Values from experiment

Q: What reflectance has been measured for CuCo2S4 (Fd-3m, at 540 nm, carrollite)?
A: 41.8 %.